Experimental results

compound	cohesive energy (measured) [eV per atom]
La (sublimation energy)	4.5
Ir (sublimation energy)	6.9